Measurements on KBr (Fm-3m, B1) yield a melting point of 732 °C.

Measurements on CoS2 (cattierite, cubic, incongruent, approximate) yield a melting point of 950 °C.

Measurements on Cl2 (solid) yield a melting point of -103 °C.

Measurements on U (γ, bcc) yield a melting point of 1133 °C.

By experiment, one obtains for Sr(NO3)2 (approximate, melts with decomposition) a melting point of 600 °C.

Measurements on CaBr2 (anhydrous) yield a melting point of 760 °C.

By experiment, one obtains for Sn (99.8% min purity) a melting point of 232 °C.

By experiment, one obtains for AgCN a melting point of 350 °C.

By experiment, one obtains for MgFe2O4 (magnesioferrite) a melting point of 1750 °C.

By experiment, one obtains for Cs3As7 a melting point of 788 °C.

Measurements on Pd0.919Cu0.081 (solidus) yield a melting point of 1480 °C.

Measurements on PCl5 yield a melting point of 166.4 °C.

By experiment, one obtains for CsI3 (incongruent) a melting point of 207.5 °C.

Measurements on ZnO yield a melting point of 2000 °C.

Measurements on GdVO4 (I41/amd, zircon type) yield a melting point of 1800 °C.

Measurements on GaSb yield a melting point of 712 °C.